Experiments find that MnSO4(H2O)1 (szmikite) has a density of 2.95 g/cm³.
Experiment gives Al2SiO5 (Pnnm, andalusite, printed as specific gravity) a density of 3.16 g/cm³.
Experiments find that CuI (298 K) has a density of 5.63 g/cm³.
Experiments find that S (initial density of shock-compression sample) has a density of 2.1 g/cm³.
Experiment gives Sn (less dense allotrope) a density of 5.7 g/cm³.
Experiments find that Co(NH3)6Cl3 (C2/m) has a density of 1.707 g/cm³.
Experiment gives FeS2 (Pa-3, pyrite, specific gravity of mineral) a density of 5.02 g/cm³.
Experiments find that K3Fe(CN)6 (monoclinic) has a density of 1.89 g/cm³.
Experiments find that Al2O3 (R-3c, ceramic, α, 99.9% pure, grain size 1-6 um) has a density of 3.96 g/cm³.
Experiments find that CaCe2(CO3)3F2 (parisite-(Ce), hexagonal, calculated from X-ray cell) has a density of 4.301 g/cm³.
Experiments find that SiO2 (low moganite, 298 K) has a density of 2.62 g/cm³.
Experiment gives PbSnS2 (Pnma, teallite) a density of 6.36 g/cm³.